Reported measurements

Measurements on BaSi2 (film, indirect absorption edge with phonon emission, optical transmission) yield an optical gap of 1.3 eV.